Experimental results

Experiments find that RhSi (P213, FeSi type, for Rh-Rh) has a bond length of 2.87 Å. Experiments find that NiSi (Pnma, MnP type, for Si-Si) has a bond length of 2.58 Å. Experiment gives Mn2O3 (Ia-3, Tl2O3 type, for Mn-O) a bond length of 2.01 Å. Experiments find that Sr1.9Eu0.1Si5N8 (Pmn21, shortest at Sr/Eu2 site, Sr/Eu2-N1, for Sr-N) has a bond length of 2.617 Å. Experiment gives Ta (Im-3m, bcc, for Ta-Ta, 298 K) a bond length of 2.85 Å. Experiment gives H2O (cubic ice, hydrogen-bond length O-H...O, for O-O, 153 K) a bond length of 2.751 Å. Experiment gives TlI (Fm-3m, NaCl structure, for Tl-I) a bond length of 3.47 Å. Experiments find that CaMg(CO3)2 (R-3, dolomite, for C-O) has a bond length of 1.286 Å. Experiment gives SnO2 (P42/mnm, cassiterite (rutile type), for Sn-O) a bond length of 2.051 Å. Experiments find that Cr(NH3)3(O2)2 (Pnma, orthorhombic, shorter of two, Cr in 4-fold position, for Cr-O) has a bond length of 1.87 Å. Experiment gives KSnOPO4 (mean of six bonds, Sn1 octahedron, for Sn-O) a bond length of 2.052 Å. Experiment gives ReCl3 (bridging Cl within cluster, for Re-Cl) a bond length of 2.46 Å.